Reported measurements

[experimental] LiCuVO4 (orthorhombically distorted inverse spinel, incommensurate planar spiral, zero field): magnetic order = antiferromagnetic
[experimental] EuAg0.67Si1.33 (P6/mmm, AlB2 type): magnetic order = ferromagnetic
[experimental] UAuCu4 (polycrystal): magnetic order = antiferromagnetic
[experimental] CeGa2 (AlB2 type): magnetic order = ferromagnetic